Experimental results

composition	unit cell (measured)
AuGa2 (Fm-3m, fluorite type)	a = 6.075 Å
Sm4S3(Si2O7)	c = 13.87 Å
CaZrTi2O7 (zirconolite)	b = 7.273 Å
MgYb2S4 (Fd-3m, spinel)	a = 10.957 Å
Hg2GeSe4 (tetragonal, low-temperature modification)	c = 11.32 Å
Li2AuIn (ordered Zintl phase)	a = 6.466 Å
Lu2Ni21B6 (Fm-3m, 298 K)	a = 10.624 Å
Nb2O5 (H, 298 K)	b = 3.822 Å
Yb2(OH)5NO3(H2O)2	a = 6 Å, b = 18.589 Å, c = 3.756 Å
CaAl2Si3O10(H2O)3 (scolecite, pseudo-orthorhombic Fd setting)	a = 18.508 Å, b = 18.981 Å, c = 6.527 Å
Al2Cu (I4/mmm, θ', metastable precipitate in Al matrix)	a = 4.04 Å, c = 5.8 Å
MoBe2 (P63/mmc, MgZn2 type)	a = 4.433 Å, c = 7.341 Å
PbN2S2(NH3) (monoclinic)	a = 5.65 Å
Mo2C (Fm-3m, 298 K)	a = 4.155 Å
Ba2AgF6 (I422, Bi2NbO5F type)	a = 4.321 Å, c = 17.61 Å
Ta2Si (I4/mcm, Al2Cu type, tetragonal)	a = 6.157 Å, c = 5.039 Å
Nb0.28Ta0.72Te4 (P4/mcc, subcell of modulated superstructure)	a = 6.512 Å, c = 6.818 Å
Ta2O5 (hexagonal δ, PDF 19-1299 cell)	a = 3.624 Å, c = 3.88 Å
NaYTiNbO6F (Fd-3m, pyrochlore)	a = 10.262 Å
LaCl3 (hexagonal)	a = 7.483 Å, c = 4.364 Å
NiAl (Pm-3m, B2)	a = 2.887 Å
Fe(PO4)(H2O)2 (strengite)	a = 10.05 Å, b = 9.8 Å, c = 8.65 Å
TaSe2 (P63/mmc, 4Hb)	a = 3.46 Å, c = 25.188 Å
SmNiGa4 (YNiAl4 type)	a = 4.118 Å, b = 15.4 Å, c = 6.605 Å
Ti3Sn0.75Al0.25C2 (P63/mmc, polycrystal, 312 MAX phase)	a = 3.123 Å, c = 18.613 Å
Ga2PbSiSe6 (monoclinic)	a = 7.188 Å, b = 23.171 Å, c = 7.044 Å
HfSSe (P-3m1, CdI2 type)	c = 6.006 Å
YFe8V4 (I4/mmm, ThMn12 type)	a = 8.529 Å, c = 4.796 Å
Cr3B4 (orthorhombic)	a = 2.99 Å, b = 13.02 Å, c = 2.95 Å
Li0.5Fe2.5O4 (spinel)	a = 8.29 Å
Cu2SiSe3 (α, tetragonal)	a = 5.55 Å, c = 10.718 Å
Sr3Nb4Ti4O21 (P63/mcm, powder, hexagonal)	a = 9 Å, c = 11.5 Å